Experimental results

formula	standard entropy (experimental) [cal/(mol K)]
UICl3 (298 K)	53.1
Ca (solid I, 298 K)	9.95
CoS0.89 (298 K)	13.6
NiFe2O4 (trevorite, cubic, 298 K)	31.5
TlBr (298 K)	28.8
ScF3 (298 K)	21.5
MoSi2 (298 K)	15.539
Mn2O3 (nonstoichiometric compound, 298 K)	26.4
Cu2O (298 K)	22.3
Nd2O3 (measured from 5 K, estimated entropy below, 298.15 K)	37.9
TlBr (298 K)	29.3
TlBr (298.15 K)	28.6
BeBr2 (298 K)	25.4
Hg2Cl2 (298 K)	46.4
P4S3 (298.15 K)	48.6
CoAs (CoP type, 298 K)	15.4
Sb2Se3 (298 K)	50.5
Na2Si2O5 (crystalline, 298 K)	39.4
UO2 (uraninite, cubic, 298 K)	18.63
TaC0.99 (cubic, 298 K)	10.1
CeS2	18.8
CaSiO3 (pseudo-wollastonite)	20.9
U3O7 (α, tetragonal, 298 K)	59.19
NiO (298.1 K)	9.24
Ru (P63/mmc, hcp, 298 K)	6.82
In (298 K)	13.98
SiC (298 K)	3.95
NH4Cl (II, 298 K)	22.6
BaCl2(H2O)2 (298 K)	48.5
W (298 K)	7.83
CrCl2 (298 K)	27.56
FePO4(H2O)2 (Pbca, strengite, 298.15 K)	40.93